formula, source, elastic constant C13 [GPa]
"Gd (hexagonal, 298 K)", experimental, 20.7
"MnF2 (P42/mnm, rutile)", experimental, 71
"Ti (P63/mmc, α, hexagonal close-packed, adiabatic, 298 K)", experimental, 69
"SiO2 (β-SiO2, 873 K)", experimental, 33
"Y (hexagonal, adiabatic, 298 K)", experimental, 21
TiAl (γ), experimental, 75
"Re (hexagonal, 293 K)", experimental, 195.9
"Sb (trigonal, 293 K)", experimental, 26.1